Measured properties

According to lab measurements, TlOF (I213, cubic) has a density of 9.9 g/cm³.
In the laboratory, P4S3 (290 K) shows a density of 2.03 g/cm³.